Experimental results

Fe | lab-measured | heat capacity 26.65 J/(mol K)
Tb (hexagonal) | lab-measured | heat capacity 28.6 J/(mol K)
W (293 K) | lab-measured | heat capacity 23 J/(mol K)
KClO4 (298 K) | lab-measured | heat capacity 110 J/(mol K)
NH4H2PO4 (298 K) | lab-measured | heat capacity 139 J/(mol K)
Al (293 K) | lab-measured | heat capacity 25.32 J/(mol K)
Sn (mean value, about room temperature to 100 C) | lab-measured | heat capacity 27.3 J/(mol K)
AlBr3 (298 K) | lab-measured | heat capacity 103 J/(mol K)
CaSO4 (anhydrous, 298 K) | lab-measured | heat capacity 99.6 J/(mol K)
CaAl2Si2O7(OH)2(H2O) (lawsonite, 298.15 K) | lab-measured | heat capacity 285.2 J/(mol K)
ZnS (298 K) | lab-measured | heat capacity 46.86 J/(mol K)
Pb (mean over range, 273 to 373 K) | lab-measured | heat capacity 26.9 J/(mol K)
BeO (298 K) | lab-measured | heat capacity 25.57 J/(mol K)
Cu2GeS3 (high-temperature, 300 K) | lab-measured | heat capacity 151 J/(mol K)
AlN (hexagonal) | lab-measured | heat capacity 32.6 J/(mol K)
Th (α, 298 K) | lab-measured | heat capacity 26.24 J/(mol K)
Ti (polycrystal, commercial purity, ASTM grade 1) | lab-measured | heat capacity 25.8 J/(mol K)
W (Im-3m, bcc, 298.15 K) | lab-measured | heat capacity 24.3 J/(mol K)
Cu (polycrystal, commercially pure C1100) | lab-measured | heat capacity 24.5 J/(mol K)
BaF2 (300.7 K) | lab-measured | heat capacity 71.1 J/(mol K)
Na2O (298 K) | lab-measured | heat capacity 72.43 J/(mol K)
Ca3Al2Si3O12 (Ia-3d, grossular, 298 K) | lab-measured | heat capacity 330.1 J/(mol K)
Fe2O3 (hematite, mean over range, 289 to 368 K) | lab-measured | heat capacity 116.4 J/(mol K)
NbC (Fm-3m, B1) | lab-measured | heat capacity 36.8 J/(mol K)